Experimental results

composition, source, refractive index
"P2O5 (amorphous, glass)", measured, 1.6
"LiF (at 5500 nm, 298 K)", measured, 1.3
"Na4SnBe2Si6O16(OH)4 (at 589 nm, sorensenite, Nakalaq sample, least principal value)", measured, 1.6
"SnO2 (at 671 nm, cassiterite, synthetic crystal, along c)", measured, 2.1